compound, source, heat capacity [J/(mol K)]
"HgO (montroydite (red), 298 K)", experimental, 44.06
NaH2PO4 (298 K), experimental, 117
Ga2O3 (298 K), experimental, 91.84
NiB (298.15 K), experimental, 34.63
LiI (298 K), experimental, 51.04
Zn (at STP), experimental, 25.4
Cr2O3 (298 K), experimental, 108
(NH4)2SO4 (298 K), experimental, 187.07
"Te (mean over 0-100 C, 273 to 373 K)", experimental, 25.5
"Nb (bcc, 293 K)", experimental, 25.4
CaCl2(H2O)6 (solid), experimental, 328
"In (mean over 0 to 100 C, 273 to 373 K)", experimental, 26.4
"Fe (mean over the range, 293 to 373 K)", experimental, 25
"C (diamond, mean over range, 273 to 373 K)", experimental, 6.25
ZrN (298.15 K), experimental, 40.44
Pb3O4 (298 K), experimental, 147
Rb2O (298.15 K), experimental, 74
"Fe2(SO4)3 (R-3, 298.15 K)", experimental, 265
"HgI2 (P42/nmc, red tetragonal, 298.15 K)", experimental, 77.8
"ZnTe (cubic, 300 K)", experimental, 51
"CaCO3 (Pnma, aragonite, 298.15 K)", experimental, 81.2
Fe3O4 (298 K), experimental, 151
"In2Se3 (α, 298.15 K)", experimental, 124.1
"Al2SiO5 (Pnnm, andalusite, smoothed by fit to calorimetric data, 298 K)", experimental, 122.6
Sc (293 K), experimental, 25.2
"Ge (mean over the temperature range, 273 to 373 K)", experimental, 22.4
"Au (Fm-3m, fcc, 293 K)", experimental, 25.7
"In (mean over the temperature range, 273 to 373 K)", experimental, 27.4
"Al (mean over range, 273 to 373 K)", experimental, 25.5
Nd2Zr2O7 (298 K), experimental, 223.39
"Pb0.357In0.643 (50 wt% In alloy, 300 K)", experimental, 29.1
Be (293 K), experimental, 16.99